{"formula": "Ag (film, at 200 nm, thin film deposited in vacuum)", "source": "lab-measured", "extinction coefficient": 1.23}
{"formula": "Cu (film, at 400 nm, thick annealed film)", "source": "lab-measured", "extinction coefficient": 2.2}
{"formula": "C (amorphous, film, at 633 nm, diamond-like, filtered arc-deposited, hydrogen-free)", "source": "lab-measured", "extinction coefficient": 0.7}
{"formula": "SiO2 (amorphous, at 67.01 nm, glass)", "source": "lab-measured", "extinction coefficient": 0.677}
{"formula": "TaSi2 (P6222, at 619.9 nm, C40, in the basal plane)", "source": "lab-measured", "extinction coefficient": 2.521}
{"formula": "W (at 1060 nm, 298 K)", "source": "lab-measured", "extinction coefficient": 3.52}
{"formula": "AlN (film, at 632.8 nm)", "source": "lab-measured", "extinction coefficient": 0.0008}
{"formula": "GaAs (at 365 nm)", "source": "lab-measured", "extinction coefficient": 2.08}
{"formula": "CoSi2 (Fm-3m, at 1240 nm, fluorite)", "source": "lab-measured", "extinction coefficient": 4.346}
{"formula": "Cu (at 532 nm)", "source": "lab-measured", "extinction coefficient": 2.87}
{"formula": "Pt (film, at 122 nm, evaporated)", "source": "lab-measured", "extinction coefficient": 1.16}
{"formula": "PbS (at 619.9 nm)", "source": "lab-measured", "extinction coefficient": 1.48}
{"formula": "MgTiO3 (ceramic, at 6e+06 nm)", "source": "lab-measured", "extinction coefficient": 0.0004}
{"formula": "Cu (at 10600 nm, 298 K)", "source": "lab-measured", "extinction coefficient": 64}
{"formula": "SiO2 (amorphous, at 10600 nm)", "source": "lab-measured", "extinction coefficient": 0.02205}
{"formula": "SiO2 (at 7800 nm, quartz, in the basal plane)", "source": "lab-measured", "extinction coefficient": 0.05774}
{"formula": "GaP (at 500 nm)", "source": "lab-measured", "extinction coefficient": 0.0025}
{"formula": "Si (at 436 nm)", "source": "lab-measured", "extinction coefficient": 0.178}
{"formula": "Ag (film, at 400 nm, evaporated)", "source": "lab-measured", "extinction coefficient": 1.93}
{"formula": "In0.44Sn0.03O0.53 (amorphous, film, at 730 nm, indium tin oxide, 200 nm thick, grown at room temperature in 10 mtorr oxygen)", "source": "lab-measured", "extinction coefficient": 0.003}
{"formula": "C (P63/mmc, at 413 nm, graphite, in the basal plane)", "source": "lab-measured", "extinction coefficient": 1.347}
{"formula": "In0.44Sn0.03O0.53 (amorphous, film, at 422 nm, indium tin oxide, 200 nm thick, grown at room temperature in 10 mtorr oxygen)", "source": "lab-measured", "extinction coefficient": 0.018}
{"formula": "I (at 589 nm)", "source": "lab-measured", "extinction coefficient": 0.57}
{"formula": "Cu (film, at 22.14 nm)", "source": "lab-measured", "extinction coefficient": 0.114}
{"formula": "GaAs (at 200 nm, 300 K)", "source": "lab-measured", "extinction coefficient": 1.976}
{"formula": "Co (at 633 nm, in the basal plane)", "source": "lab-measured", "extinction coefficient": 4.18}
{"formula": "Pb (Fm-3m, at 589 nm, fcc, yellow light)", "source": "lab-measured", "extinction coefficient": 3.48}
{"formula": "W (at 4762 nm)", "source": "lab-measured", "extinction coefficient": 16.7}
{"formula": "LiNbO3 (at 3e+06 nm, in the basal plane)", "source": "lab-measured", "extinction coefficient": 0.04}
{"formula": "InSb (at 632 nm, 298 K)", "source": "lab-measured", "extinction coefficient": 1.8}
{"formula": "Ni (at 632.8 nm, bulk)", "source": "lab-measured", "extinction coefficient": 3.55}
{"formula": "Mn (at 435.8 nm, in vacuum)", "source": "lab-measured", "extinction coefficient": 2.62}